Values from experiment

formula & method & microindentation hardness [GPa] \\
\hline
Mo2B5 (load 1 N, 298 K) & experiment & 29.5 \\
Al6Si2O13 (Pbam, mullite, 1273 K) & experiment & 10 \\
TiC (2003 K) & experiment & 0.3 \\
Ti3AlC2 & experiment & 3.5 \\
(ZrO2)0.9(Y2O3)0.1 (ceramic, dense, approximate value) & experiment & 14 \\
InSb & experiment & 2.2 \\
TaB2 (298 K) & experiment & 24.5 \\
Al2O3 (R-3c, α (corundum)) & experiment & 21 \\
Ge & experiment & 7.1 \\
ZnS & experiment & 2.3 \\
Te (average) & experiment & 0.568 \\
Al2O3 & experiment & 18 \\
NbSi2 (hexagonal) & experiment & 7 \\
C0.91H0.09 (amorphous, film, a-C:H, r.f. plasma from benzene, 600 V bias, sp3/sp2 0.5) & experiment & 18 \\
Cu2CdSnSe4 (I-42m, stannite, 300 K) & experiment & 1.7 \\
ZnSnAs2 (I-42d, chalcopyrite) & experiment & 5.4 \\